Reported measurements

Researchers measured GaN (P63mc, wurtzite) and found that its refractive index is 2.4.